Laboratory data

[lab-measured] BaTiO3 (ceramic, poled, transversely isotropic): piezoelectric coefficient e15 = 12 C/m²
[lab-measured] Li2B4O7: piezoelectric coefficient e15 = 0.36 C/m²
[lab-measured] CdS (hexagonal, class 6mm): piezoelectric coefficient e15 = -0.21 C/m²
[lab-measured] BaTiO3 (ceramic, tetragonal): piezoelectric coefficient e15 = 12 C/m²
[lab-measured] ZnO (hexagonal 6mm): piezoelectric coefficient e15 = -0.48 C/m²